Reported measurements

Ni10P3Sn5 (Ni10P3Sn5 type, triclinic) by measurement -> unit cell b = 8.41 Å
TbNiAl (P-62m, ZrNiAl type) by measurement -> unit cell a = 7.003 Å, c = 3.877 Å
Fe2SiO4 (fayalite) by measurement -> unit cell a = 4.82 Å, b = 10.479 Å, c = 6.087 Å
Rb3(NO3)(B12H12) (monoclinic, distorted anti-perovskite) by measurement -> unit cell a = 7.205 Å, b = 21.462 Å, c = 19.101 Å
La1.8Ba0.2CuO3.9 (powder, 214 structure) by measurement -> unit cell a = 3.792 Å, c = 13.274 Å
Ti0.245Co0.755 (cubic TiCo3) by measurement -> unit cell a = 3.621 Å
Ce4O4Se3 (powder, orthorhombic) by measurement -> unit cell a = 8.5 Å, b = 13 Å, c = 4.03 Å
SrAl0.5Ta0.5O3 (Pm-3m, simple cubic perovskite) by measurement -> unit cell a = 3.895 Å
(MgO)(Al2O3)1.21 (Fd-3m, ceramic, spinel, doped with 0.53 at.% Li) by measurement -> unit cell a = 8.066 Å
SrO2 (I4/mmm, tetragonal) by measurement -> unit cell a = 3.568 Å, c = 6.616 Å
Tl2Ba2CuO6.080 (Tl-2201, tetragonal, sample with Tc 48 K) by measurement -> unit cell a = 3.863 Å, c = 23.185 Å
BeNaPO4 (beryllonite) by measurement -> unit cell a = 8.13 Å, b = 7.74 Å, c = 14.17 Å
GdNi9In2 (P4/mbm, YNi9In2 type) by measurement -> unit cell a = 8.232 Å, c = 4.834 Å
TlCl2 (I41/a, scheelite type) by measurement -> unit cell a = 6.965 Å, c = 15.528 Å
BaFe0.08Ru0.92O3 (P63/mmc) by measurement -> unit cell a = 5.734 Å, c = 9.51 Å
Ca2MnAlO5 (brownmillerite) by measurement -> unit cell a = 5.231 Å, b = 14.953 Å, c = 5.463 Å
Be13Np (Fm-3c, NaZn13 type, Np-rich side of homogeneity range) by measurement -> unit cell a = 10.256 Å
CuSe (P63/mmc, hexagonal) by measurement -> unit cell a = 3.94 Å, c = 17.26 Å
TaO0.1F2.9 (Pm-3m, cubic ReO3 structure, oxygen content approximate) by measurement -> unit cell a = 3.901 Å
ZnAl2(AsO4)(OH)5 (gerdtremmelite) by measurement -> unit cell a = 5.169 Å, b = 13.038 Å, c = 4.931 Å
ZrFe2 (P63/mmc, C36) by measurement -> unit cell a = 4.96 Å, c = 16.15 Å
Al2.25Si0.75O4.875 (mullite (3:2)) by measurement -> unit cell a = 7.54 Å, b = 7.67 Å
PrFe6.1Ga5.9 (I4/mmm, ThMn12 type) by measurement -> unit cell a = 8.715 Å, c = 5.098 Å
Pb(Cd0.5W0.5)O3 (monoclinic) by measurement -> unit cell a = 4.15 Å, b = 4.101 Å, c = 4.15 Å